Values from experiment

CdTe (bulk) by measurement -> band gap 1.4 eV
Ga0.52In0.48P (film, partially CuPt-ordered epilayer on GaAs(001), 0° offcut, photoluminescence excitation, 5 K) by measurement -> band gap 2.0 eV